Reported measurements

CaCO3 (R-3c, calcite, specific gravity) | experimental | density 2.7 g/cm³